Experimental results

In the laboratory, V (bcc, dilute solution, for N) shows an activation energy of diffusion of 1.4744 eV.
In the laboratory, Fe (polycrystal, within the grain (volume diffusion), for Fe) shows an activation energy of diffusion of 2.7753 eV.
In the laboratory, Ti (β, for C, 1193 to 1473 K) shows an activation energy of diffusion of 2.0988 eV.
In the laboratory, Mo (for Ta, 1193 to 1423 K) shows an activation energy of diffusion of 3.6 eV.